Laboratory data

As measured, FeBO3 (approximate) is found to have a Néel temperature of 348.5 K.